{"formula": "Yb (heat of sublimation)", "source": "measured", "cohesive energy [kcal/mol]": 38.9}
{"formula": "Tl", "source": "measured", "cohesive energy [kcal/mol]": 43.34}
{"formula": "CdCl2 (298 K)", "source": "measured", "cohesive energy [kcal/mol]": 177.6}
{"formula": "P (at 298.15 K or the melting point, whichever is lower)", "source": "measured", "cohesive energy [kcal/mol]": 79.2}
{"formula": "Sr (α, sublimation enthalpy at 298 K, 298 K)", "source": "measured", "cohesive energy [kcal/mol]": 39.2}
{"formula": "Xe (solid)", "source": "measured", "cohesive energy [kcal/mol]": 3.8}
{"formula": "Cu (latent heat of vaporization)", "source": "measured", "cohesive energy [kcal/mol]": 81.7}
{"formula": "Th (heat of sublimation to monatomic gas at 298 K, 298 K)", "source": "measured", "cohesive energy [kcal/mol]": 142.9}
{"formula": "K (heat of sublimation, approximate)", "source": "measured", "cohesive energy [kcal/mol]": 20}
{"formula": "S (rhombic, enthalpy of atomisation at 0 K, 0 K)", "source": "measured", "cohesive energy [kcal/mol]": 66}
{"formula": "Ca (enthalpy of atomisation at 298 K, not 0 K, 298.15 K)", "source": "measured", "cohesive energy [kcal/mol]": 42.2}
{"formula": "Pd (fcc, sublimation enthalpy to monatomic gas, 298.15 K)", "source": "measured", "cohesive energy [kcal/mol]": 90.4}
{"formula": "Tm (enthalpy of atomisation at 298 K, 298 K)", "source": "measured", "cohesive energy [kcal/mol]": 55.5}
{"formula": "Ru (close-packed hexagonal, heat of sublimation)", "source": "measured", "cohesive energy [kcal/mol]": 155}
{"formula": "Eu (Im-3m, bcc, enthalpy of atomization, 298 K)", "source": "measured", "cohesive energy [kcal/mol]": 43.1}
{"formula": "Zn (sublimation enthalpy to monatomic gas at 298 K, 298 K)", "source": "measured", "cohesive energy [kcal/mol]": 31.18}
{"formula": "Tl (heat of sublimation)", "source": "measured", "cohesive energy [kcal/mol]": 40}
{"formula": "Rb (heat of atomization, 300 K)", "source": "measured", "cohesive energy [kcal/mol]": 19.5}
{"formula": "Sn (white tin, enthalpy of atomization at 298 K, 298 K)", "source": "measured", "cohesive energy [kcal/mol]": 72}
{"formula": "Sb (sublimation enthalpy to monatomic gas at 298 K, 298 K)", "source": "measured", "cohesive energy [kcal/mol]": 62}
{"formula": "Ni (standard enthalpy of formation of gaseous atoms)", "source": "measured", "cohesive energy [kcal/mol]": 103}
{"formula": "BN", "source": "measured", "cohesive energy [kcal/mol]": 309}
{"formula": "Fe (heat of sublimation at 298 K, 298 K)", "source": "measured", "cohesive energy [kcal/mol]": 100}
{"formula": "Sr (heat of sublimation, 298 K)", "source": "measured", "cohesive energy [kcal/mol]": 39.2}